Experimental results

La0.8Sr0.2Co0.2Fe0.8O3 (373 to 1273 K) | measured | linear thermal expansion coefficient 15.1 10⁻⁶/K
W (bcc, 293 K) | measured | linear thermal expansion coefficient 4.68 10⁻⁶/K
U0.8Pu0.2N (2000 K) | measured | linear thermal expansion coefficient 10.5 10⁻⁶/K
Al2O3 (ruby, doped with 0.05 wt% Cr3+) | measured | linear thermal expansion coefficient 6 10⁻⁶/K
Cd (273 to 373 K) | measured | linear thermal expansion coefficient 31.59 10⁻⁶/K
Al2O3 (ruby, Cr-doped (ruby), along c) | measured | linear thermal expansion coefficient 5.31 10⁻⁶/K
Ta (1273 K) | measured | linear thermal expansion coefficient 7.1 10⁻⁶/K
Mn (complex bcc, 293 K) | measured | linear thermal expansion coefficient 22 10⁻⁶/K
CaO (ceramic, 96.3% dense, 298 to 1473 K) | measured | linear thermal expansion coefficient 15 10⁻⁶/K
Ba8Ni3Si43 (Pm-3n, type-I clathrate, 100 to 300 K) | measured | linear thermal expansion coefficient 8.1 10⁻⁶/K
Co (273 to 373 K) | measured | linear thermal expansion coefficient 12 10⁻⁶/K
Fe | measured | linear thermal expansion coefficient 10.6 10⁻⁶/K
Ta (12 K) | measured | linear thermal expansion coefficient 0.075 10⁻⁶/K
WC (ceramic, 298 to 1073 K) | measured | linear thermal expansion coefficient 6.3 10⁻⁶/K
SiC (ceramic, direct-sintered, bulk density 3.10 g/cm3) | measured | linear thermal expansion coefficient 4.4 10⁻⁶/K
SiO2 (amorphous, fused quartz, mean up to 200 C) | measured | linear thermal expansion coefficient 0.5 10⁻⁶/K
Al2O3 (R-3c, α, single-crystal fibre, mean up to 1000 C) | measured | linear thermal expansion coefficient 9 10⁻⁶/K
Cu0.676Zn0.324 (well-annealed, provisional values, 800 K) | measured | linear thermal expansion coefficient 22.5 10⁻⁶/K
In (tetragonal, in the basal plane, 298 K) | measured | linear thermal expansion coefficient 48.8 10⁻⁶/K
CaCO3 (aragonite, along b, 293 to 673 K) | measured | linear thermal expansion coefficient 18.6 10⁻⁶/K
KH2PO4 (along c, 300 to 420 K) | measured | linear thermal expansion coefficient 46.6 10⁻⁶/K
BaZr0.9Y0.1O3 (perovskite, oxygen-deficient (O3-delta), dry 4% H2 in Ar, 923 to 1273 K) | measured | linear thermal expansion coefficient 8.45 10⁻⁶/K
Be (P63/mmc, hcp, 298 to 373 K) | measured | linear thermal expansion coefficient 11.5 10⁻⁶/K
LaNbO4 (C2/c, fergusonite, Mg-doped, from unit cell expansion, 298 to 763 K) | measured | linear thermal expansion coefficient 17.7 10⁻⁶/K
CaAl12O19 (hexagonal, 273 to 1073 K) | measured | linear thermal expansion coefficient 8.8 10⁻⁶/K
Zn (293 K) | measured | linear thermal expansion coefficient 28 10⁻⁶/K
Ti (473 K) | measured | linear thermal expansion coefficient 9.1 10⁻⁶/K
Re (hexagonal) | measured | linear thermal expansion coefficient 6.6 10⁻⁶/K
AlN (ceramic) | measured | linear thermal expansion coefficient 2.6 10⁻⁶/K
Eu (298 K) | measured | linear thermal expansion coefficient 35 10⁻⁶/K
SiO2 (polycrystal, quartz, 500 K) | measured | linear thermal expansion coefficient 16.8 10⁻⁶/K
Al4.78Si1.22O9.61 (mullite, along c, 573 to 1173 K) | measured | linear thermal expansion coefficient 6.1 10⁻⁶/K